[experimental] CaHg (298 K): formation enthalpy = -114 kJ/mol
[experimental] NH2OH (solid, 298 K): formation enthalpy = -114 kJ/mol
[experimental] Hg2I2 (298 K): formation enthalpy = -121.34 kJ/mol
[experimental] BaTbO3 (powder, perovskite, 298 K): formation enthalpy = -1607.6 kJ/mol
[experimental] AlBr3 (298 K): formation enthalpy = -527.2 kJ/mol
[experimental] MgI2 (298 K): formation enthalpy = -360.1 kJ/mol
[experimental] K2PtCl4 (298 K): formation enthalpy = -1054.4 kJ/mol
[experimental] WS2 (298 K): formation enthalpy = -259.41 kJ/mol
[experimental] TiO: formation enthalpy = -524.17 kJ/mol
[experimental] BaN6: formation enthalpy = -22 kJ/mol
[experimental] HgO (orthorhombic, 298 K): formation enthalpy = -90.83 kJ/mol
[experimental] BaCO3 (witherite, 298 K): formation enthalpy = -1213 kJ/mol
[experimental] H6TeO6 (298 K): formation enthalpy = -1298.7 kJ/mol
[experimental] Ag2O (298 K): formation enthalpy = -31.04 kJ/mol
[experimental] SiC (α, 298 K): formation enthalpy = -73.2 kJ/mol
[experimental] NaClO2 (298 K): formation enthalpy = -307.02 kJ/mol
[experimental] ThC (face-centred cubic, 298 K): formation enthalpy = -123.8 kJ/mol
[experimental] Na3RhCl6: formation enthalpy = -1555.2 kJ/mol
[experimental] NaClO3 (P213, G0_3, 298 K): formation enthalpy = -358.6 kJ/mol
[experimental] SrCO3: formation enthalpy = -1235 kJ/mol
[experimental] Ca10(PO4)6F2 (fluorapatite, natural, 298 K): formation enthalpy = -13744 kJ/mol
[experimental] MgTi2O5 (298 K): formation enthalpy = -2509.3 kJ/mol
[experimental] Cr2O3 (rhombohedral, 298 K): formation enthalpy = -1134.7 kJ/mol
[experimental] CsO2 (tetragonal): formation enthalpy = -278 kJ/mol
[experimental] TeO2 (298 K): formation enthalpy = -323.42 kJ/mol
[experimental] TeO2 (Pbca, tellurite, 298.15 K): formation enthalpy = -325.3 kJ/mol
[experimental] Ca4Al2(NO2)2(OH)12(H2O)4 (AFm, 298 K): formation enthalpy = -7493.1 kJ/mol
[experimental] CdBr2(NH3)6: formation enthalpy = -920 kJ/mol
[experimental] KNCS (orthorhombic): formation enthalpy = -202 kJ/mol
[experimental] UO2(NO3)2 (298 K): formation enthalpy = -1351.4 kJ/mol
[experimental] SnSe (orthorhombic, 298 K): formation enthalpy = -94.1 kJ/mol
[experimental] CaSiO3 (298 K): formation enthalpy = -1628.4 kJ/mol